Measured properties

Measurements on GaAs (acceptor, one of two levels, for Li) yield a defect level above the valence band of 23 meV. Measurements on InAs (acceptor, for Zn) yield a defect level above the valence band of 25 meV. By experiment, one obtains for InSb (acceptor, neutral centre Cu0, for Cu, 4.2 to 300 K) a defect level above the valence band of 28 meV. By experiment, one obtains for ZnO (film, acceptor, approximate value, for As) a defect level above the valence band of 100 meV. Measurements on SiC (P63mc, 4H, shallow acceptor, for B) yield a defect level above the valence band of 280 meV. By experiment, one obtains for SiC (P63mc, 4H, acceptor, cubic and hexagonal sites alike, for Ga) a defect level above the valence band of 267 meV. By experiment, one obtains for Hg0.63Cd0.37Te (film, acceptor, p-type LPE layer, for Hg vacancy) a defect level above the valence band of 9.7 meV. By experiment, one obtains for Ga0.47In0.53As (film, acceptor, p-type Zn-doped LPE layer, Arrhenius activation energy, for Fe) a defect level above the valence band of 150 meV. By experiment, one obtains for C (diamond, acceptor, natural semiconducting diamond, average of 5 samples, for B, 160 to 330 K) a defect level above the valence band of 368.5 meV. Measurements on CdTe (acceptor, substitutional on Cd site, for Ag) yield a defect level above the valence band of 107.5 meV. Measurements on GaAs (hole trap HL12, hole emission activation energy, LPE, for Zn) yield a defect level above the valence band of 270 meV. Measurements on GaP (acceptor, Ga site, low temperature, for Be) yield a defect level above the valence band of 57 meV. Measurements on GaN (hexagonal, acceptor, activation energy, approximate, for Mg) yield a defect level above the valence band of 170 meV. By experiment, one obtains for GaN (acceptor, ion implanted, approximate, for Ca) a defect level above the valence band of 169 meV. By experiment, one obtains for GaN (film, acceptor, for Mg, 60 K) a defect level above the valence band of 224 meV. Measurements on InP (acceptor, for Zn, 4.2 K) yield a defect level above the valence band of 48 meV. By experiment, one obtains for Si (acceptor, for In) a defect level above the valence band of 157 meV. Measurements on GaN (acceptor, optical ionization energy, for Be) yield a defect level above the valence band of 150 meV. By experiment, one obtains for SiC (R3m, 15R, acceptor, cubic-like site, for Al) a defect level above the valence band of 223 meV. By experiment, one obtains for CdTe (substitutional acceptor, for Na) a defect level above the valence band of 58.8 meV. Measurements on GaAs (film, acceptor, for Mg) yield a defect level above the valence band of 28.7 meV. Measurements on GaP (acceptor, for Mn) yield a defect level above the valence band of 388 meV. By experiment, one obtains for GaP (acceptor, Ga site, for Zn, 20 K) a defect level above the valence band of 69.7 meV. Measurements on GaAs (acceptor, Ge on As site, approximate value, for Ge) yield a defect level above the valence band of 40 meV. By experiment, one obtains for Al0.15Ga0.85As (film, hole trap, apparent thermal activation energy, LPE layer, for Cu) a defect level above the valence band of 490 meV. Measurements on Ge (acceptor, substitutional, for Cu) yield a defect level above the valence band of 44 meV. By experiment, one obtains for Si (acceptor, ionisation energy, for B) a defect level above the valence band of 44.5 meV. By experiment, one obtains for ZnO (film, 6e+17 carriers per cm³, acceptor, Sb-related, activation energy, p-type Sb-doped, 298-448 K, for Sb) a defect level above the valence band of 175 meV. Measurements on SiC (P63mc, 6H, acceptor, cubic site c1, for Al) yield a defect level above the valence band of 249 meV. By experiment, one obtains for In0.09Ga0.91N (film, acceptor, for Mg) a defect level above the valence band of 204 meV. By experiment, one obtains for Ga2O3 (β, shallow acceptor, Ga vacancy-hydrogen complex, for H) a defect level above the valence band of 42 meV. By experiment, one obtains for Ge (acceptor, p-type, approximate, for Mn) a defect level above the valence band of 160 meV.